Values from experiment

- GaAs (shallow acceptor, for Mg, 5 K): defect level above the valence band (measured) 28 meV